Measured properties

Q: What saturation magnetisation has been measured for NiFe2O4 (Fd-3m, ceramic, spinel, slowly cooled (annealed), extrapolated to 0 K, 0 K)?
A: 0.34 T.

Q: What saturation magnetisation has been measured for GdFeO3 (weak ferromagnetism of canted antiferromagnet, along easy axis, along c, 298 K)?
A: 0.0094 T.

Q: What saturation magnetisation has been measured for Mg0.5Zn0.5Fe2O4 (ceramic, spinel)?
A: 0.26 T.

Q: What saturation magnetisation has been measured for Co1.02Fe1.98O4 (Fd-3m, ceramic, spinel, annealed 24 h at 1400 C, water quenched)?
A: 0.59 T.

Task: give the experimental result for Y3Fe5O12 (Ia-3d, garnet, saturation value, above the room-temperature value).
Answer: saturation magnetisation 0.25 T

Task: give the experimental result for Tm (extrapolated to 0 K, 0 K).
Answer: saturation magnetisation 2.8 T

Task: give the experimental result for Fe0.512Ni0.488 (50 wt% Ni, annealed).
Answer: saturation magnetisation 1.6 T

Task: give the experimental result for Ni0.95Au0.05 (film, fcc, 650 Å thick film, 298 K).
Answer: saturation magnetisation 0.45 T

Q: What saturation magnetisation has been measured for Y3Fe5O12 (film, garnet, epitaxial on (111) GGG, nominal composition)?
A: 0.18 T.

Q: What saturation magnetisation has been measured for Co0.8Cr0.2 (P63/mmc, film, hcp)?
A: 0.5 T.

Q: What saturation magnetisation has been measured for FePd (P4/mmm, film, L1_0, approximate, nearly constant across Fe(Pd,Pt) series, order degree about 0.8)?
A: 1.5 T.

Task: give the experimental result for Co64.2Fe3.8V2B22Si8 (amorphous, saturation induction Bs, 298 K).
Answer: saturation magnetisation 0.69 T

Q: What saturation magnetisation has been measured for TmFeO3?
A: 0.014 T.

Q: What saturation magnetisation has been measured for Mn1.6Fe1.4O4 (195 K)?
A: 0.36 T.

Task: give the experimental result for Fe (polycrystal, saturation induction, ingot iron).
Answer: saturation magnetisation 2.1 T

Q: What saturation magnetisation has been measured for NiAl0.45Fe1.55O4 (spinel)?
A: 0.09 T.

Q: What saturation magnetisation has been measured for Ga0.95Mn0.05As (film, approximate value, thin layer)?
A: 0.063 T.

Q: What saturation magnetisation has been measured for BaFe12O19 (M-type hexagonal ferrite)?
A: 0.48 T.

Q: What saturation magnetisation has been measured for Mn4N (film, epitaxial film on SrTiO3(001), 298 K)?
A: 0.089 T.

Task: give the experimental result for Ni (Fm-3m, fcc, extrapolated to 0 K, 0 K).
Answer: saturation magnetisation 0.66 T

Task: give the experimental result for Y2Fe17N3.
Answer: saturation magnetisation 1.5 T

Q: What saturation magnetisation has been measured for LaCo5 (P6/mmm, CaCu5 type, 4.2 K)?
A: 0.92 T.

Q: What saturation magnetisation has been measured for Fe0.942Si0.058 (3Si-Fe wt%)?
A: 2 T.

Task: give the experimental result for MnFe2O4 (film, spinel, pulsed-laser-deposited film, partly inverted cation distribution, 298 K).
Answer: saturation magnetisation 0.42 T

Task: give the experimental result for Sm2Fe17N3 (slightly nitrogen-deficient, N3-delta, 298 K).
Answer: saturation magnetisation 1.5 T

Q: What saturation magnetisation has been measured for Fe0.9115Al0.0885 (polycrystal, saturation induction Bs, slowly cooled from 750 C, 298 K)?
A: 1.9 T.

Q: What saturation magnetisation has been measured for Fe (bcc)?
A: 2.1 T.

Q: What saturation magnetisation has been measured for Ni?
A: 0.57 T.

Q: What saturation magnetisation has been measured for FePd (L1_0, 298 K)?
A: 1.4 T.

Q: What saturation magnetisation has been measured for CoFe2O4 (spinel, saturation)?
A: 0.53 T.

Task: give the experimental result for MnFe2O4 (Fd-3m, inverse spinel, saturation flux density, 290 K).
Answer: saturation magnetisation 0.5 T

Task: give the experimental result for Co0.9Fe2.1O4 (polycrystal, sample density 4.82 g/cm3, not fully dense).
Answer: saturation magnetisation 0.54 T